## Ni (modulus in tension)
Experimental results
Young's modulus: 207 GPa

## Fe6N2 (ε)
Experimental results
Young's modulus: 203 GPa

## Al2O3 (film, effective modulus E*, sputtered coating on stainless steel, low crystallinity)
Experimental results
Young's modulus: 174.7 GPa

## BeO (ceramic, sintered, approximate, 298 K)
Experimental results
Young's modulus: 360 GPa

## Co0.5128Al0.4850 (Pm-3m, polycrystal, B2, 998 K)
Experimental results
Young's modulus: 242 GPa

## PbZr0.52Ti0.48O3 (film, mixed (110) and (111) texture, about 700 nm film on Pt/Ti/SiO2/Si)
Experimental results
Young's modulus: 135.4 GPa

## Be (wire, 298 K)
Experimental results
Young's modulus: 290 GPa

## Ni80P20 (amorphous, film, electroless film, along growth direction, along c, 303 K)
Experimental results
Young's modulus: 76 GPa